Researchers measured SiC (ceramic, grain size about 70 nm, over 97% dense) and found that its Vickers hardness is 27 GPa. When AlN (ceramic, purity >99.5%) is measured, the Vickers hardness is 12 GPa. Researchers measured ZrO2 (monoclinic) and found that its Vickers hardness is 7.3 GPa. Researchers measured Si3N4 (P31c, (0001) face, α, basal plane, 1673 K) and found that its Vickers hardness is 13 GPa. Researchers measured Mo and found that its Vickers hardness is 1.5 GPa. Researchers measured Cr3C2 (298 K) and found that its Vickers hardness is 18 GPa. Researchers measured (Cr0.2Mo0.2Ni0.2Ta0.2W0.2)B (ceramic, WB type, at 0.49 N load) and found that its Vickers hardness is 49 GPa. Researchers measured TiB2 (ceramic) and found that its Vickers hardness is 34 GPa. When Ti3SiC2 (polycrystal, 312 MAX phase, 10 N load, 150 um grains) is measured, the Vickers hardness is 6 GPa. When Ni40Cu5Ti16.5Zr28.5Al10 (amorphous) is measured, the Vickers hardness is 8 GPa. When TiN (ceramic, micro-hardness) is measured, the Vickers hardness is 20 GPa. When Si3N4 (ceramic, bearing-grade ceramic, sample A, 196 N load) is measured, the Vickers hardness is 15 GPa. Researchers measured (ZrO2)0.971(Y2O3)0.029 (ceramic, tetragonal, hot pressed, 99.7% dense) and found that its Vickers hardness is 14 GPa. When MgSO4(H2O)7 is measured, the Vickers hardness is 0.65 GPa. Researchers measured TiB1.9 (film, approximate value and composition, DC magnetron sputtered, 8 um on high-speed steel, 0.5 N load) and found that its Vickers hardness is 62 GPa. Researchers measured Co (polycrystal, sintered, 99.65% Co) and found that its Vickers hardness is 1.8 GPa.